Measured properties

Experiments find that Cd0.5Mn0.5Te (Cd 3d5/2, for Cd) has a core-level binding energy of 404.7 eV.
Experiment gives Ge (3s1/2, for Ge) a core-level binding energy of 181 eV.
Experiment gives K3Fe(CN)6 (3p, for Fe) a core-level binding energy of 56 eV.
Experiments find that Al2O3 (2p, for Al) has a core-level binding energy of 74.5 eV.
Experiments find that CdO (O 1s, standard, for O) has a core-level binding energy of 529.2 eV.
Experiments find that Ag2Cu2O3 (film, 2p3/2, sputtered at -60 V bias, for Cu) has a core-level binding energy of 933.4 eV.
Experiments find that SrTiO3 (film, 3d peak, 100 A film on n-type Si, for Sr) has a core-level binding energy of 134.2 eV.
Experiments find that Cu (2p, for Cu) has a core-level binding energy of 932.67 eV.
Experiment gives CdS (film, 3d3/2, chemical bath film annealed in air, for Cd) a core-level binding energy of 411.9 eV.
Experiments find that WO3 (film, 1s, lattice oxygen, electrodeposited, possibly partly hydrated, for O) has a core-level binding energy of 530.22 eV.
Experiments find that TiO2 (3s, for Ti) has a core-level binding energy of 62 eV.
Experiment gives Mo0.85Re0.15S2 (2p3/2, S unconnected to any Re atom, for S) a core-level binding energy of 162.4 eV.
Experiment gives As40Se45Sb15 (amorphous, film, Sb 4d, as-prepared film, for Sb) a core-level binding energy of 34.44 eV.
Experiments find that Ba0.9Mg0.1Mn0.7Cu0.3O3 (Cu 2p3/2, deconvoluted Cu(II) weak-interaction component, nominal composition, for Cu) has a core-level binding energy of 935 eV.
Experiment gives Bi2O3 (4f7/2, surface oxide on Cu3BiS3, after cleaning, for Bi) a core-level binding energy of 159.06 eV.
Experiments find that Fe (3s, for Fe) has a core-level binding energy of 91.3 eV.
Experiments find that TlF (4f7/2, for Tl) has a core-level binding energy of 119.2 eV.
Experiments find that Mn (L3 (2p3/2), relative to Fermi level, for Mn) has a core-level binding energy of 638.5 eV.
Experiment gives CsOH (3d5/2, for Cs) a core-level binding energy of 724.15 eV.
Experiments find that NiSO4 (2p3/2 main peak, for Ni) has a core-level binding energy of 856.3 eV.
Experiment gives WO3 (4f7/2, for W) a core-level binding energy of 35.7 eV.
Experiment gives V2O5 (O 1s, referenced to adventitious C 1s at 284.6 eV, for O) a core-level binding energy of 530 eV.
Experiments find that SnS2 (Sn 3d5/2, Sn4+, surface-cleaned, for Sn) has a core-level binding energy of 486.45 eV.
Experiments find that Cu0.75Co0.25Fe2O4 (powder, 2p3/2 main peak, Cu2+, fresh calcined catalyst, for Cu) has a core-level binding energy of 934.2 eV.
Experiment gives PbO (film, Pb 4f7/2, interfacial component at PbI2/NiO, for Pb) a core-level binding energy of 137.8 eV.
Experiments find that MnB2 (powder, B 1s, C 1s reference at 284 eV, for B) has a core-level binding energy of 188.4 eV.
Experiments find that Ag2Cu2O3 (film, 2p1/2, sputtered at -60 V bias, for Cu) has a core-level binding energy of 953.7 eV.
Experiments find that NiO (Ni 2p3/2, for Ni) has a core-level binding energy of 853.6 eV.
Experiment gives SnO2 (1s, as received, for O) a core-level binding energy of 530.3 eV.
Experiment gives I (3d3/2, for I) a core-level binding energy of 630.8 eV.
Experiment gives Ca10(PO4)6(OH)2 (film, 2p3/2, component in mixed conversion layer, for Ca) a core-level binding energy of 347.3 eV.
Experiment gives Ir (4f7/2, for Ir) a core-level binding energy of 60.7 eV.